Values from experiment

formula, source, effective paramagnetic moment [μB]
"IrO2 (from susceptibility, for Ir)", measured, 0.7
Fe0.65Ni0.35 (average over Fe and Ni atoms), measured, 3.3
"VOSO4(H2O)5 (powder, from room-temperature susceptibility, for V, 299 K)", measured, 1.73
GdRh2 (for Gd), measured, 7.95
"NdS1.45 (1e+20 carriers per cm³, for Nd)", measured, 3.49
GdVO3 (orthorhombic), measured, 8
"PrFeSi (P4/nmm, PbFCl type, for Pr)", measured, 3.58
"KCs2AgF6 (approximate, for Ag)", measured, 2.6
"VI2(H2O)6 (for V, 82 K)", measured, 3.85
Gd3Al2 (for Gd), measured, 8.2
"NdNiGe2 (Cmcm, CeNiSi2 type, for Nd)", measured, 3.74
UBe13 (for U), measured, 3.4
"SmS2 (for Sm, 298 K)", measured, 1.72
"TiBe1.7Cu0.3 (for Ti, 35 to 120 K)", measured, 1.57
"K10H2MnNb12O38(H2O)21 (for Mn, 300 K)", measured, 3.86
"MnTeO3 (orthorhombic high-pressure form, MnSeO3 type, for Mn)", measured, 6.2